Values from experiment

Task: give the experimental result for C (Fd-3m, (110) face, diamond, natural type IIa, 1 kg load, along <001>, 293 K).
Answer: Vickers hardness 11700 kgf/mm²